compound, source, band gap [eV]
"ZnO (ground-state structure, not zinc-blende; at Γ)", experimental, 3.4
(AlB12)3(B4C)2, experimental, 2.3
"CdS (P63mc, wurtzite, low temperature, from optical absorption edge)", experimental, 2.58
InP (sphalerite), experimental, 1.3